Take the band gap of Cu₂CdSnS₄ to be 1.38 eV. Ag₃Sn is a metal (Eg = 0 eV).